YN
Band gap: 1.5 eV

NaIn₅S₈
Band gap: 2.4 eV